Experimental results

[measured] Bi2O3 (average bond length, for Bi-O): bond length = 2.196 Å
[measured] KCrS2 (for Cr-S): bond length = 2.43 Å
[measured] KMg3(Si3Al)O10F2 (1M mica, mean over O and F, octahedral M2 site, for Mg-O): bond length = 2.058 Å
[measured] ZrSiO4 (high-pressure phase, shorter of two Zr-O distances, for Zr-O): bond length = 2.13 Å
[measured] Cu2P2O7 (C2/c, α, mean over six-coordinated metal site, for Cu-O, 298 K): bond length = 2.18 Å
[measured] Mn3Al2Si3O12 (Ia-3d, garnet, octahedral Y site, for Al-O): bond length = 1.901 Å
[measured] KO3 (within ozonide ion, for O-O): bond length = 1.346 Å
[measured] LiCuO2 (equatorial, diamagnetic phase, for Cu-O): bond length = 1.836 Å
[measured] N2H6SO4 (P212121, S-O(1), uncorrected for riding motion, for S-O): bond length = 1.491 Å
[measured] Cu(NH3)2Cl2 (for Cu-N): bond length = 1.95 Å
[measured] CaSi2 (I41/amd, CaSi2-II, α-ThSi2 type, longer bonds, 2 per Si; quenched high-pressure phase at ambient pressure, for Si-Si): bond length = 2.4 Å
[measured] Mo6Cl12 (for Mo-Mo): bond length = 2.61 Å
[measured] W (Im-3m, bcc, for W-W): bond length = 2.732 Å
[measured] AsSbU (P4/nmm, Cu2Sb type, for U-As): bond length = 2.93 Å
[measured] Re3As7 (Im-3m, Ir3Ge7 type, for Re-Re): bond length = 2.779 Å
[measured] YMn2Ge2 (I4/mmm, powder, ThCr2Si2 type, for Mn-Ge, 293 K): bond length = 2.48 Å
[measured] CeNiSi2 (Cmcm, CeNiSi2 type, for Ni-Si): bond length = 2.31 Å
[measured] Cs2Pt(CN)4(FHF)0.39 (I4/mcm, for Pt-Pt, 298 K): bond length = 2.833 Å
[measured] SrH2 (orthorhombic, for Sr-H): bond length = 2.5 Å
[measured] Al(H2PO4)3 (R-3c, rhombohedral, for Al-O): bond length = 1.887 Å
[measured] V3Ga (Pm-3n, A15 (Cr3Si type), for V-V): bond length = 2.41 Å
[measured] In (distorted ccp, for In-In): bond length = 3.25 Å
[measured] FeS (α (low-temperature), hP24, closest Fe-Fe approach, for Fe-Fe, along c): bond length = 2.935 Å
[measured] CuP2 (mP12, CuP2 type, for Cu-Cu): bond length = 2.48 Å